- Nb (bcc, 298 K): thermal conductivity (experimental) 52.3 W/(m K)
- Y (300 K): thermal conductivity (experimental) 16.2 W/(m K)
- Y2.91Yb0.09Al5O12 (garnet, 3 mol% Yb-doped): thermal conductivity (experimental) 7.6 W/(m K)
- C (polycrystal, graphite, pyrolytic graphite, highly oriented, processed below 2500 C, along c, 978 K): thermal conductivity (experimental) 1.3 W/(m K)